Experiments find that MgCl2(H2O)6 has a melting point of 114 °C. Experiment gives YbIn4Se7 (congruent) a melting point of 930 °C. Experiments find that Pb4FeSb6S14 (jamesonite, congruent) has a melting point of 592 °C. Experiments find that LiF (NaCl type) has a melting point of 848 °C.